{"formula": "TlGaSe2", "source": "experimental", "band gap [eV]": 1.93}
{"formula": "Ga0.516In0.484P (composition lattice-matched to GaAs, 298 K)", "source": "experimental", "band gap [eV]": 1.91}
{"formula": "Si (300 K)", "source": "experimental", "band gap [eV]": 1.13}
{"formula": "In0.49Ga0.51P (approximate, lattice-matched to GaAs, varies with ordering)", "source": "experimental", "band gap [eV]": 1.9}